- Cu2O: electron mass (lab-measured) 1 m_e
- Bi2Te3 (film, cyclotron mass, undoped film, fields up to 10 T, in the basal plane): electron mass (lab-measured) 0.1 m_e
- Hg0.851Cd0.149Te (1.5e+16 carriers per cm³, at Fermi level, degenerate n-type, 125 K): electron mass (lab-measured) 0.0082 m_e
- InAs (cubic (Td)): electron mass (lab-measured) 0.026 m_e
- InSb (F-43m, zincblende, Gamma valley): electron mass (lab-measured) 0.0135 m_e
- InN (P63mc, wurtzite, in the basal plane, 300 K): electron mass (lab-measured) 0.07 m_e
- InAs (F-43m, zincblende): electron mass (lab-measured) 0.026 m_e
- SiC (3C, longitudinal, 300 K): electron mass (lab-measured) 0.68 m_e
- InP (averaged value): electron mass (lab-measured) 0.077 m_e
- SiC (P63mc, 4H, transverse): electron mass (lab-measured) 0.42 m_e
- GaAs (at zone centre, band edge): electron mass (lab-measured) 0.07 m_e
- CdInTe2 (tetragonal (β)): electron mass (lab-measured) 0.08 m_e
- GaN (zincblende): electron mass (lab-measured) 0.15 m_e
- ZnO (density-of-states): electron mass (lab-measured) 0.3 m_e
- HgTe (F-43m, polycrystal, 5.4e+17 carriers per cm³, zincblende, 373 K): electron mass (lab-measured) 0.029 m_e
- InSb (cubic): electron mass (lab-measured) 0.0139 m_e
- PbTe (rock salt, density-of-states): electron mass (lab-measured) 0.05 m_e
- Te (at photon energy 73.4 meV, nonparabolic band, in the basal plane): electron mass (lab-measured) 0.186 m_e
- InAs (band edge): electron mass (lab-measured) 0.022 m_e
- Ge (L-valley, transverse): electron mass (lab-measured) 0.08 m_e
- CuI (from emission band temperature shift): electron mass (lab-measured) 0.33 m_e
- InSb (F-43m, zinc blende): electron mass (lab-measured) 0.0133 m_e
- GaAs (effective mass, 300 K): electron mass (lab-measured) 0.07 m_e
- InP (F-43m, zinc blende, 300 K): electron mass (lab-measured) 0.077 m_e
- GaAs: electron mass (lab-measured) 0.0667 m_e
- Ga0.40In0.60P0.15As0.85 (F-43m, zincblende): electron mass (lab-measured) 0.045 m_e
- GaN (cubic): electron mass (lab-measured) 0.15 m_e
- InSb (isotropic, band edge at k = 0): electron mass (lab-measured) 0.014 m_e
- PbTe (density-of-states, all valleys, band bottom, n-type, Kane model analysis, 300 K): electron mass (lab-measured) 0.17 m_e
- AgBr (polaron mass): electron mass (lab-measured) 0.289 m_e
- PbTe (Fm-3m, NaCl type, longitudinal, 4.2 K): electron mass (lab-measured) 0.19 m_e
- InSb: electron mass (lab-measured) 0.0138 m_e